Experimental results

composition	monoclinic angle β (experimental) [°]
Al(NO3)3(H2O)9 (monoclinic)	96
K3Nd(SO4)3 (powder, β, structure type 2, monoclinic)	111